Reported measurements

Fe0.75Pt0.25 (cubic, 298 K) | lab-measured | linear thermal expansion coefficient -30 10⁻⁶/K
Al2O3 (R-3c, corundum, mean up to 1500 °C, along c) | lab-measured | linear thermal expansion coefficient 8.89 10⁻⁶/K
Bi (in the basal plane, 133 K) | lab-measured | linear thermal expansion coefficient 10.5 10⁻⁶/K
ThO2 (293 K) | lab-measured | linear thermal expansion coefficient 7.3 10⁻⁶/K
LiCl (cubic) | lab-measured | linear thermal expansion coefficient 44.76 10⁻⁶/K
Ag2Al (hexagonal, in the basal plane, 298 K) | lab-measured | linear thermal expansion coefficient 24 10⁻⁶/K
La0.7Ca0.3CrO3 (ceramic, 97.4% dense, 1273 K) | lab-measured | linear thermal expansion coefficient 11.12 10⁻⁶/K
W (2000 K) | lab-measured | linear thermal expansion coefficient 6.4 10⁻⁶/K